When Zn (hexagonal, 273 K) is measured, the resistivity is 5.5 μΩ cm.
When Zr (heading says room temperature, text says near 0 C) is measured, the resistivity is 41 μΩ cm.
Researchers measured Hf (295 K) and found that its resistivity is 31 μΩ cm.
When W (500 K) is measured, the resistivity is 10 μΩ cm.
Researchers measured ZrC0.75 (polycrystal, pressed and sintered, 298 K) and found that its resistivity is 130 μΩ cm.
When Sn (white tin, 373 K) is measured, the resistivity is 16 μΩ cm.
When Cu (fcc, electrical conductivity) is measured, the resistivity is 1.8 μΩ cm.
When Al (electrical conductivity, near room temperature, 298 K) is measured, the resistivity is 2.6 μΩ cm.
Researchers measured Sc (electrical conductivity) and found that its resistivity is 56 μΩ cm.
When Tl (hexagonal, 273 K) is measured, the resistivity is 14 μΩ cm.
When Mg (293 K) is measured, the resistivity is 4.3 μΩ cm.
When Cu0.8731Mn0.1253Sn0.0016 (composition converted from wt%) is measured, the resistivity is 38 μΩ cm.
Researchers measured Pt (film, 100 nm thick film, large residual part, 300 K) and found that its resistivity is 20 μΩ cm.
When Ni0.777Fe0.223 (Permalloy, composition taken as weight percent, 293 K) is measured, the resistivity is 16 μΩ cm.
Researchers measured Fe0.412Ni0.588 (100 K) and found that its resistivity is 7.7 μΩ cm.
Researchers measured Ti (293 K) and found that its resistivity is 42 μΩ cm.